Experimental results

Q: What unit cell has been measured for FeCo (Im-3m, A2, 298 K)?
A: a = 2.849 Å.

Task: give the experimental result for K2(NpO2)3B10O16(OH)2(NO3)2.
Answer: unit cell a = 6.599 Å, b = 16.026 Å, c = 11.053 Å